Values from experiment

Experiment gives Gd2O3 (Ia-3, cubic bixbyite, approximate value) a band gap of 6.0 eV.

Experiments find that Mg0.19Zn0.81O (P63mc, film, wurtzite) has a band gap of 3.65 eV.

Experiments find that AlP (F-43m, zincblende, approximate value) has a band gap of 2.5 eV.

Experiment gives Al0.1248Ga0.3952In0.48P (film, direct, lattice matched to GaAs, photoluminescence) a band gap of 2.07 eV.

Experiments find that K3Ta3Si2O13 (powder) has a band gap of 4.1 eV.

Experiment gives In0.81Ga0.19As0.45P0.55 (film, p-type, LPE, 300 K) a band gap of 1.0 eV.

Experiment gives CsI (film, absorption shoulder assigned to onset of band-to-band transitions, optical absorption) a band gap of 6.3 eV.

Experiment gives InAs (F-43m, zincblende, conduction minimum Γ1, 300 K) a band gap of 0.36 eV.

Experiments find that LiNbO3 has a band gap of 3.7 eV.

Experiments find that BP (F-43m, zinc blende) has a band gap of 2.0 eV.

Experiment gives C (insulating carbon, 293 K) a band gap of 5.5 eV.

Experiment gives BN (adamantine, 300 K) a band gap of 6.5 eV.

Experiment gives GaAs (F-43m, zincblende, direct, Γ15v to Γ1c) a band gap of 1.55 eV.

Experiments find that GaAs0.55P0.45 (at direct-indirect crossover) has a band gap of 1.99 eV.

Experiments find that Cu2O (series limit from empirical fit to n = 2 to 7 lines, at a temperature between 4 and 77 K, exciton absorption series limit, 4 to 77 K) has a band gap of 2.17 eV.

Experiments find that In2Te3 (defect zincblende) has a band gap of 1.12 eV.

Experiments find that ZnGeN2 (direct) has a band gap of 3.4 eV.

Experiment gives Bi2O3 (film, anodic passive film on the metal) a band gap of 2.7 eV.

Experiments find that SiC (R3m, 15R) has a band gap of 2.99 eV.

Experiment gives NaCl a band gap of 9.4 eV.

Experiments find that Cd3P2 has a band gap of 0.5 eV.

Experiments find that CuInSe2 has a band gap of 1.06 eV.

Experiment gives ZnS a band gap of 3.5 eV.

Experiments find that AlN (extrapolated to 0 K, Varshni fit, 0 K) has a band gap of 6.2 eV.

Experiment gives AgBi2I7 (film, cubic) a band gap of 1.87 eV.

Experiments find that Lu2O3 (film, thick reference film, EELS) has a band gap of 5.4 eV.

Experiment gives CuInSe2 (I-42d, chalcopyrite, direct, 300 K) a band gap of 1.04 eV.

Experiments find that TiO2 (approximate, reported values 2.9 to 3.2) has a band gap of 3.0 eV.

Experiments find that PbSnF4 (Fm-3m, fluorite, quenched to room temperature) has a band gap of 3.5 eV.

Experiment gives GaN (approximate) a band gap of 3.44 eV.

Experiments find that Cd0.03In0.97Sb0.97Te0.03 (solid solution of 3 mol% CdTe in InSb) has a band gap of 0.17 eV.

Experiment gives CdS (wurtzite, direct, T up to about 10 K, 10 K) a band gap of 2.58 eV.